ZrSi2 (orthorhombic) by measurement -> density 4.83 g/cm³